Experimental results

compound, source, defect level below the conduction band [eV]
"GaN (n-type, 1 MeV electron irradiated, proposed identity, for N interstitial)", measured, 0.9
"Si (acceptor, approximate value, for P-vacancy pair (E-center))", measured, 0.44
"SnO2 (P42/mnm, rutile, donor, deep level, for O vacancy)", measured, 0.15
"Ge (second acceptor level of double acceptor, for Fe)", measured, 0.27
"Si (ion-implanted impurity, for Cs)", measured, 0.3
"C (Fd-3m, diamond, deep donor, approximate, for N)", measured, 1.7
"Si (donor, substitutional, for Sb)", measured, 0.043
"GaP (donor, on Ga site, for Si)", measured, 0.082
Si (for O), measured, 0.16
"SiC (P63mc, 6H, donor, for P)", measured, 0.135
"Si (donor, for Mg)", measured, 0.103
"GaAs (F-43m, zincblende, donor, for Ge)", measured, 0.00591
"Si (electron trap, from Arrhenius plot, for Pt)", measured, 0.23
"Ge (acceptor, substitutional, for Ag)", measured, 0.25
"Si (E-center, gamma-irradiated n-type, for phosphorus-vacancy complex)", measured, 0.44
"Si (electron-irradiated, Fermi level above Ec - 0.22 eV, for divacancy)", measured, 0.39